| Compound | E_g (eV) |
|---|---|
| Nd4InSbS9 | 2.12 |
| LaOCuS | 3.1 |